Measured properties

formula & method & bond length [Å] \\
\hline
Fe2Mo3O8 (P63mc, kamiokite, mean of MoO6 octahedron, for Mo-O) & experiment & 2.042 \\
TiO (for Ti-O) & experiment & 2.09 \\
BaB6 (Pm-3m, CaB6 type, for B-B) & experiment & 1.77 \\
CuNH4MoS4 (I-4, powder, tetragonal, for Mo-S) & experiment & 2.19 \\
MgCu2 (Fd-3m, MgCu2 type, for Mg-Mg) & experiment & 3.05 \\
Mg(PO2Cl2)2(POCl3)2 (P-1, P(4)-O(5), PO2Cl2 group, for P-O) & experiment & 1.441 \\
Ga2S3 (β, defect ZnS type, for Ga-S) & experiment & 2.258 \\
KH2PO4 (Fdd2, orthorhombic ferroelectric, for O-H, 77 K) & experiment & 1.05 \\
ZnS (zincblende, deduced from lattice constant, for Zn-S) & experiment & 2.342 \\
La (Fm-3m, fcc, for La-La) & experiment & 3.737 \\
Bi4Si3O12 (mean over nearest 5 or 6 O, for Bi-O) & experiment & 2.39 \\
Tl2Ba2CaCu2O8 (2212, Ca site partly Tl-substituted, for Ca-O, 160 K) & experiment & 2.463 \\
Nd (hexagonal, for Nd-Nd) & experiment & 3.63 \\
Cu2Te (low-temperature, hP6, for Cu-Te) & experiment & 2.67 \\
PCl5 (in tetrahedral PCl4+ cation, for P-Cl) & experiment & 1.97 \\
Cu(N3)2 (second azide ion, other bond, for N-N) & experiment & 1.098 \\
ZrSiO4 (zircon, shorter of two Zr-O distances, for Zr-O) & experiment & 2.15 \\
FeSb2 (Pnnm, marcasite/loellingite type, for Sb-Sb, 298 K) & experiment & 2.894 \\
IrSb3 (Im-3, CoAs3 type (skutterudite), for Sb-Sb) & experiment & 2.904 \\
CrSb2 (Pnnm, marcasite/loellingite type, two of the six cation-anion bonds, for Cr-Sb, 298 K) & experiment & 2.712 \\
TiO2 (P42/mnm, rutile, shortest metal-metal distance, for Ti-Ti) & experiment & 2.959 \\
Th (Fm-3m, fcc, for Th-Th, 298 K) & experiment & 3.595 \\
Ta (Im-3m, bcc, for Ta-Ta) & experiment & 2.88 \\
Rb2MnF4 (I4/mmm, K2NiF4 type, in-plane Mn-F(2) distance, for Mn-F, in the basal plane, 295 K) & experiment & 2.1148 \\